Take the band gap of LiF to be approximately 13.7 eV. NdSF possesses a band gap of 2.6 eV.